Measured properties

[experimental] Li (298 K): Grüneisen parameter = 0.9
[experimental] Fe (α): Grüneisen parameter = 1.81
[experimental] Nb (Im-3m, bcc): Grüneisen parameter = 1.59
[experimental] NaCN (Fm-3m, cubic, NaCl type (NaCN I), 293 K): Grüneisen parameter = 1.31
[experimental] PbS: Grüneisen parameter = 1.94
[experimental] TiO2 (rutile, 293 K): Grüneisen parameter = 1.65
[experimental] Rb (derived from expansion, compressibility and heat capacity): Grüneisen parameter = 1.48
[experimental] C60 (simple cubic fullerite, approximate value, 90 to 200 K): Grüneisen parameter = 1
[experimental] Nd: Grüneisen parameter = 0.7
[experimental] Rb (Im-3m, bcc, 293 K): Grüneisen parameter = 1.1
[experimental] Al (Fm-3m, fcc): Grüneisen parameter = 2.19
[experimental] NaCl (Fm-3m, NaCl structure, 298 K): Grüneisen parameter = 1.64
[experimental] Mg2SiO4 (Pnma, forsterite, 300 K): Grüneisen parameter = 1.25
[experimental] V (at normal volume (V/V0 = 1)): Grüneisen parameter = 1.29
[experimental] CsBr: Grüneisen parameter = 1.98
[experimental] Zn (P63/mmc, hcp, from thermal expansion, bulk modulus and heat capacity): Grüneisen parameter = 1.94
[experimental] Ti2O3: Grüneisen parameter = 1.13
[experimental] Al2O3 (R-3c, α-Al2O3, 300 K): Grüneisen parameter = 1.264
[experimental] K: Grüneisen parameter = 1.15
[experimental] MnCO3 (R-3c, calcite type, thermodynamic): Grüneisen parameter = 1.02
[experimental] NaCl (230 K): Grüneisen parameter = 1.57
[experimental] Fe (Im-3m, bcc): Grüneisen parameter = 1.81
[experimental] KCl: Grüneisen parameter = 1.49
[experimental] Sn (tetragonal, 298 K): Grüneisen parameter = 2.14